Experimental results

- Cu0.5Ni0.5 (interdiffusion, high temperatures, for Cu-Ni): activation energy of diffusion (experimental) 62 kcal/mol
- Fe (α, for Co): activation energy of diffusion (experimental) 65 kcal/mol
- TiO2 (P42/mnm, rutile, for Ti): activation energy of diffusion (experimental) 59.9 kcal/mol
- Fe (Im-3m, α (bcc), for Fe): activation energy of diffusion (experimental) 57 kcal/mol
- Ni (for Ag, 1473 to 1673 K): activation energy of diffusion (experimental) 66.73 kcal/mol
- Re (chemical diffusion, for N, 1573 to 2173 K): activation energy of diffusion (experimental) 36.7 kcal/mol
- Pb (chemical diffusion, 0.53 at% Tl, for Tl, 533 to 588 K): activation energy of diffusion (experimental) 24.6 kcal/mol
- Pb (for Sb, 461 to 588 K): activation energy of diffusion (experimental) 22.2 kcal/mol
- Ti (polycrystal, β, second of two Arrhenius terms, for Co, 1173 to 1873 K): activation energy of diffusion (experimental) 52.5 kcal/mol
- Fe0.938Si0.062 (Im-3m, alpha, for S, 1173 to 1573 K): activation energy of diffusion (experimental) 49.7 kcal/mol
- Si (for O, 773 to 1573 K): activation energy of diffusion (experimental) 58.7 kcal/mol
- Au (polycrystal, for Au, 973 to 1173 K): activation energy of diffusion (experimental) 42.1 kcal/mol
- U (γ, chemical diffusion, for Sr, 1073 to 1273 K): activation energy of diffusion (experimental) 47 kcal/mol
- KAlSi3O8 (C2/m, orthoclase, for Ar, 773 to 1073 K): activation energy of diffusion (experimental) 43 kcal/mol
- Al0.506Ni0.494 (polycrystal, for Co, 1323 to 1623 K): activation energy of diffusion (experimental) 52.5 kcal/mol
- Al (for Mn, 733 to 933 K): activation energy of diffusion (experimental) 50.4 kcal/mol